| Material | Eg (eV) |
|---|---|
| YMo₆Se₈ | 0 |
| OsMo | 0 |
| Mo₃Tc | 0 |
| MoRe | 0 |
| InMo₃Se₃ | 0 |
| Mo₆Te₈ | 0 |